formula	magnetic order (lab-measured)
NiO (Fm-3m, type II, moments perpendicular to k)	antiferromagnetic
Rb2Fe2O(AsO4)2 (ferrimagnetic chains coupled antiferromagnetically, zero field)	antiferromagnetic
TlBa2YCu2O7 (tetragonal)	antiferromagnetic
CoPt (fcc, disordered solid solution)	ferromagnetic
V3S4	antiferromagnetic
Fe2Hf0.8Ta0.2 (becomes antiferromagnetic on heating)	ferromagnetic
UAs (Fm-3m, NaCl type, Type IA (++--) stacking of ferromagnetic (001) planes below about half the Néel temperature, Type I (+-+-) above)	antiferromagnetic
Gd24Fe76	ferrimagnetic
Mn (monolayer, single atomic layer on W(110))	antiferromagnetic
DyFeO3 (low-temperature state, below reorientation transition)	antiferromagnetic
ErNi2B2C (incommensurate)	antiferromagnetic
PdF2 (P42/mnm, rutile)	antiferromagnetic
Ge0.9Mn0.1Te	ferromagnetic
U2N2P (hexagonal)	antiferromagnetic
La(Fe0.80Al0.20)13 (amorphous, 4.2 K)	ferromagnetic
AmFe2 (Fd-3m, C15 Laves (MgCu2 type))	ferromagnetic
SmMnO3 (orthorhombic)	antiferromagnetic
NiF2 (P42/mnm, rutile)	antiferromagnetic
HoRu2Si2	antiferromagnetic
CsCrI3 (Pbcn, β, 1.2 K)	antiferromagnetic
La0.64Ca0.36MnO3 (polycrystal)	ferromagnetic
KMnF3 (canted structure)	antiferromagnetic
MnS (cubic)	antiferromagnetic
DyCo2Si2	antiferromagnetic